Researchers measured HfN (ceramic, approximate value, 293 to 1273 K) and found that its linear thermal expansion coefficient is 6.5 10⁻⁶/K.
When KGd(WO4)2 (Nd-doped, along b) is measured, the linear thermal expansion coefficient is 1.6 10⁻⁶/K.
Researchers measured Al6Si2O13 (mullite, nominal average) and found that its linear thermal expansion coefficient is 5 10⁻⁶/K.
Researchers measured B (reinforcement fibre) and found that its linear thermal expansion coefficient is 6.3 10⁻⁶/K.
Researchers measured MoC (293 to 1273 K) and found that its linear thermal expansion coefficient is 5.7 10⁻⁶/K.
Researchers measured Bi (along c, 100 K) and found that its linear thermal expansion coefficient is 16 10⁻⁶/K.
Researchers measured Al2O3 (R-3c, α, 100 K) and found that its linear thermal expansion coefficient is 0.81 10⁻⁶/K.
When Mo (Im-3m, A2, 293 K) is measured, the linear thermal expansion coefficient is 5.4 10⁻⁶/K.
Researchers measured Pu2C3 (body-centred cubic) and found that its linear thermal expansion coefficient is 15 10⁻⁶/K.
When Fe2O3 is measured, the linear thermal expansion coefficient is 12 10⁻⁶/K.
Researchers measured TaC (ceramic) and found that its linear thermal expansion coefficient is 6.7 10⁻⁶/K.
Researchers measured SiO2 (amorphous, type III silica glass, 273 to 873 K) and found that its linear thermal expansion coefficient is 0.56 10⁻⁶/K.
When Cu (1100 K) is measured, the linear thermal expansion coefficient is 24 10⁻⁶/K.
When AlN (wurtzite, along c) is measured, the linear thermal expansion coefficient is 4.2 10⁻⁶/K.
When Fe (α, 873 to 1073 K) is measured, the linear thermal expansion coefficient is 16 10⁻⁶/K.
When Sm2Zr2O7 (Fd-3m, pyrochlore, mean value, 293 to 1273 K) is measured, the linear thermal expansion coefficient is 11 10⁻⁶/K.